Values from experiment

Task: give the experimental result for YCo4B.
Answer: Curie-Weiss temperature 392 K

Task: give the experimental result for GdNiSi2 (Cmcm, CeNiSi2 type).
Answer: Curie-Weiss temperature -33 K

Task: give the experimental result for PrNiSi2 (Cmcm, CeNiSi2 type).
Answer: Curie-Weiss temperature 20 K

Q: What Curie-Weiss temperature has been measured for GdFeO3 (ceramic, perovskite, nanosized grains, about 60 nm, for Gd)?
A: -7 K.

Task: give the experimental result for MoCl5.
Answer: Curie-Weiss temperature 23 K

Q: What Curie-Weiss temperature has been measured for CuNi0.5Mn1.5O4 (Fd-3m, spinel)?
A: -20 K.

Task: give the experimental result for NdP.
Answer: Curie-Weiss temperature 8.9 K

Task: give the experimental result for Ag0.8709Mn0.1291 (approximate high-temperature Curie-Weiss fit, 433 to 815 K).
Answer: Curie-Weiss temperature 50 K

Task: give the experimental result for NdN (Fm-3m, NaCl type).
Answer: Curie-Weiss temperature 24 K

Q: What Curie-Weiss temperature has been measured for Tm (hcp)?
A: 20 K.

Task: give the experimental result for V4O7 (metallic phase above 250 K).
Answer: Curie-Weiss temperature -21 K

Task: give the experimental result for YbCo2Si2.
Answer: Curie-Weiss temperature -16.5 K

Task: give the experimental result for VCl2(H2O)4 (82 to 290 K).
Answer: Curie-Weiss temperature 0 K

Task: give the experimental result for CuCr2Se3Br (Fd-3m, spinel).
Answer: Curie-Weiss temperature 345 K

Task: give the experimental result for MnGeO3 (high-pressure phase).
Answer: Curie-Weiss temperature -245 K

Task: give the experimental result for TbCo1.92B2.
Answer: Curie-Weiss temperature 76 K